Experiment gives NiSO4(H2O)7 (orthorhombic, 298 K) an elastic constant C55 of 17 GPa.
Experiments find that FeSiO3 (ferrosilite (orthorhombic pyroxene), 298 K) has an elastic constant C55 of 58 GPa.
Experiments find that Mg2SiO4 (forsterite (olivine), 298 K) has an elastic constant C55 of 81 GPa.
Experiment gives ZnO (bulk) an elastic constant C55 of 42 GPa.
Experiment gives CaMg(SiO3)2 (monoclinic, unique axis along z) an elastic constant C55 of 70 GPa.
Experiments find that CaSO4(H2O)2 (gypsum) has an elastic constant C55 of 32 GPa.
Experiment gives Ba2NaNb5O15 (orthorhombic mm2, constant electric field) an elastic constant C55 of 66 GPa.
Experiments find that BaSO4 (barite, 298 K) has an elastic constant C55 of 28 GPa.
Experiment gives CaMgSi2O6 (diopside, 298 K) an elastic constant C55 of 67 GPa.
Experiment gives U (alpha, 293 K) an elastic constant C55 of 74 GPa.
Experiments find that KNbO3 (orthorhombic, constant electric field, 298 K) has an elastic constant C55 of 28 GPa.
Experiments find that (NH4)2SO4 has an elastic constant C55 of 7 GPa.
Experiment gives Al2O3 (R-3c, sapphire) an elastic constant C55 of 145 GPa.